Reported measurements

As measured, Bi (film, annealed at 363 K, deposited at 77 K) is found to have a work function of 4.25 eV.
As measured, Ni (film, ultra-high vacuum) is found to have a work function of 5.25 eV.
As measured, Nd (mean of literature values, surface cleanliness less certain) is found to have a work function of 3.3 eV.
Ho was studied experimentally, and its work function equals 3.1 eV.
As measured, W (Im-3m, bcc) is found to have a work function of 4.53 eV.
As measured, Al (polycrystal or average over low-index faces) is found to have a work function of 4.28 eV.
As measured, Cr (300 K) is found to have a work function of 4.37 eV.
As measured, Sn (polycrystal, not well substantiated) is found to have a work function of 4.42 eV.
GaAs (film, (001) face, c(4x4) reconstruction, Fermi level pinned) was studied experimentally, and its work function equals 4.85 eV.
Si was studied experimentally, and its work function equals 4.3 eV.
As measured, Th (Richardson constant A = 60 A/cm2/K2) is found to have a work function of 3.35 eV.
As measured, BeO (P63mc, wurtzite) is found to have a work function of 3.8 eV.